Task: give the experimental result for Bi2Pd (α).
Answer: unit cell a = 12.74 Å, b = 4.25 Å, c = 5.665 Å

Task: give the experimental result for AgCl (cubic).
Answer: unit cell a = 5.558 Å

Task: give the experimental result for ErMg2 (P63/mmc, MgZn2 type (C14)).
Answer: unit cell a = 6 Å, c = 9.7 Å

Task: give the experimental result for SrFe0.95B0.05O3 (Pm-3m, powder, cubic perovskite, oxygen-deficient, O content 3-delta).
Answer: unit cell a = 3.859 Å

Task: give the experimental result for BaCe(CO3)2F (R-3m, huanghoite).
Answer: unit cell a = 5.072 Å, c = 38.46 Å

Task: give the experimental result for RbCu4Cl3I2 (P4332).
Answer: unit cell a = 10.032 Å

Task: give the experimental result for YAl (orthorhombic, TlI type).
Answer: unit cell a = 11.52 Å, b = 3.88 Å, c = 4.38 Å

Task: give the experimental result for PbSb2O4 (tetragonal, Sb2O3-rich limit of homogeneity range).
Answer: unit cell a = 8.14 Å, c = 6.04 Å

Q: What unit cell has been measured for Hg5In2Te8 (zincblende superlattice, 298 K)?
A: a = 6.328 Å.

Q: What unit cell has been measured for ThVB4 (ThMoB4 type)?
A: a = 7.453 Å, b = 9.623 Å, c = 3.682 Å.

Task: give the experimental result for RhBe6.6 (P-6m2, powder, hexagonal, related to CaZn5 type).
Answer: unit cell a = 4.191 Å, c = 10.886 Å

Task: give the experimental result for MgSO4(H2O)4 (leonhardtite, monoclinic).
Answer: unit cell a = 5.922 Å, b = 13.604 Å, c = 7.905 Å

Task: give the experimental result for MgAl2O4.
Answer: unit cell a = 8.06 Å

Q: What unit cell has been measured for NiMnSb (F-43m, C1_b)?
A: a = 5.929 Å.

Q: What unit cell has been measured for In2O3 (Ia-3, film, cubic bixbyite, 298 K)?
A: a = 10.11 Å.

Task: give the experimental result for Na2S (cubic, high-temperature form, approximate, obtained at high temperature).
Answer: unit cell a = 11.29 Å